Experimental results

IrSb3 (Im-3, skutterudite, shorter edge of pnicogen ring, for Sb-Sb) was studied experimentally, and its bond length equals 2.8 Å.

As measured, Ca2B6O11(H2O)5 (colemanite, phase I, hydroxyl O(8)-H(83), for O-H, 296 K) is found to have a bond length of 0.99 Å.

As measured, BaS4(H2O) (outer bonds of S4 chain, for S-S) is found to have a bond length of 2 Å.

As measured, AuCd (Pmma, AuCd type (oP4), for Au-Cd) is found to have a bond length of 2.9 Å.

As measured, AgI (for Ag-I) is found to have a bond length of 2.8 Å.

ClF2SbF6 (P-1, within ClF2 ion, shortest, for Cl-F) was studied experimentally, and its bond length equals 1.6 Å.

As measured, Si (tetrahedrally coordinated structure, for Si-Si) is found to have a bond length of 2.3 Å.

Li2Sb (P-62c, Mg2Ga type, shortest, for Li-Sb) was studied experimentally, and its bond length equals 2.8 Å.